Laboratory data

Researchers measured CaAl2Si4O12(H2O)6 (R-3m, at 589 nm, chabazite, along c) and found that its refractive index is 1.481.
Researchers measured NaH2PO4(H2O)2 (at 589 nm, orthorhombic, least principal value) and found that its refractive index is 1.44.